GaAs (n-type, NH4OH:H2O2:H2O etched (residual oxide 8-10 A), as-deposited contact, with Cu) | experimental | Schottky barrier for electrons 0.91 eV